| composition | magnetic anisotropy constant [MJ/m³], lab-measured |
|---|---|
| Sm0.85Tm2.15Fe5O12 (film, garnet, uniaxial growth-induced Ku, epitaxial film) | 0.019 |
| CoPt (P4/mmm, L1_0, 298 K) | 4.9 |